Values from experiment

- InAs0.6P0.4 (film, 1e+15 carriers per cm³, undoped, MOVPE, 298 K): electron mobility (measured) 5000 cm²/(V s)
- Ga0.47In0.53As (1.5e+16 carriers per cm³, Hall, 300 K): electron mobility (measured) 10400 cm²/(V s)
- Si (low doping, approximate): electron mobility (measured) 1500 cm²/(V s)
- GaAs (1e+17 carriers per cm³, n-type, carriers is doping concentration, 298 K): electron mobility (measured) 5000 cm²/(V s)
- Al0.75Ga0.25N (film, 5.6e+18 carriers per cm³, n-type, Si-doped): electron mobility (measured) 26 cm²/(V s)
- InP (2e+08 carriers per cm³, Fe-doped, semi-insulating, unirradiated, 298 K): electron mobility (measured) 1700 cm²/(V s)
- ZnSe (film, 1.1e+16 carriers per cm³, MBE film, unintentionally doped, 298 K): electron mobility (measured) 550 cm²/(V s)
- CdTe (film, epitaxial layer, highest reported, low temperature): electron mobility (measured) 5700 cm²/(V s)
- GaAs (film, 1.4e+15 carriers per cm³, n-type, vapor phase epitaxial, Hall, 300 K): electron mobility (measured) 6240 cm²/(V s)
- HgTe: electron mobility (measured) 16000 cm²/(V s)
- Si (typical value, depends on purity, 298 K): electron mobility (measured) 1600 cm²/(V s)
- Ga0.431In0.569As (film, nominally undoped, n-type, epitaxial on InP, Hall, 300 K): electron mobility (measured) 12000 cm²/(V s)
- GaN (300 K): electron mobility (measured) 990 cm²/(V s)
- TiO2 (P42/mnm, rutile, n-type, doped with Nb2O5 or Ta2O5, lowest dopant content, Hall, 298 K): electron mobility (measured) 0.4 cm²/(V s)
- CdIn2S4 (Fd-3m, spinel, rough value, 298 K): electron mobility (measured) 56 cm²/(V s)
- Te (A8, 360 K): electron mobility (measured) 1100 cm²/(V s)
- CdTe (drift, 300 K): electron mobility (measured) 1050 cm²/(V s)
- Ag1.2Cu0.8Se (α, n-type, metal excess, assuming one electron per excess Ag, 673 K): electron mobility (measured) 6.8 cm²/(V s)
- ZnO (in the basal plane): electron mobility (measured) 150 cm²/(V s)
- Si: electron mobility (measured) 1000 cm²/(V s)
- C (Fd-3m, film, diamond, P-doped, homoepitaxial on (001), 298 K): electron mobility (measured) 350 cm²/(V s)
- C (film, diamond, n-type, P-doped homoepitaxial CVD film on (001), approximate value, Hall): electron mobility (measured) 400 cm²/(V s)
- Si (undoped, 300 K): electron mobility (measured) 1400 cm²/(V s)
- GaAs (7e+14 carriers per cm³, n-type, vapour phase grown, 77 K): electron mobility (measured) 106000 cm²/(V s)
- GaAs (3e+15 carriers per cm³, n-type, Bridgman grown, 77 K): electron mobility (measured) 30000 cm²/(V s)
- CdTe (maximum value): electron mobility (measured) 1100 cm²/(V s)
- GaP (F-43m, zincblende, 77 K): electron mobility (measured) 2100 cm²/(V s)
- ZnO (P63mc, wurtzite, highest observed; often 100-150): electron mobility (measured) 205 cm²/(V s)
- PbS (largest measured, nearly pure, 300 K): electron mobility (measured) 550 cm²/(V s)
- GaAs (crystalline, approximate value, 298 K): electron mobility (measured) 9000 cm²/(V s)
- GaN (bulk material): electron mobility (measured) 900 cm²/(V s)
- ZnSe (cubic, 298 K): electron mobility (measured) 500 cm²/(V s)